Task: give the experimental result for Ag (99.98% pure, 291 K).
Answer: resistivity 1.629 μΩ cm

Task: give the experimental result for Cu0.870Pd0.130 (273 K).
Answer: resistivity 11.99 μΩ cm

Q: What resistivity has been measured for Ni (electrical conductivity, 273 K)?
A: 6.25 μΩ cm.

Task: give the experimental result for Be.
Answer: resistivity 3.8 μΩ cm

Q: What resistivity has been measured for Cu (refined metal)?
A: 1.72 μΩ cm.

Q: What resistivity has been measured for Nb (bcc)?
A: 13.1 μΩ cm.

Q: What resistivity has been measured for TaC0.70 (γ)?
A: 126 μΩ cm.

Task: give the experimental result for Fe0.512Ni0.488 (303 K).
Answer: resistivity 41.9 μΩ cm

Task: give the experimental result for In (face-centred tetragonal, 293 K).
Answer: resistivity 9 μΩ cm

Task: give the experimental result for Cu0.902Zn0.098 (90 wt% Cu, 400 K).
Answer: resistivity 4.63 μΩ cm

Q: What resistivity has been measured for Nb (1300 K)?
A: 52 μΩ cm.

Q: What resistivity has been measured for Pt (film, sputtered, approximate, 298 K)?
A: 10 μΩ cm.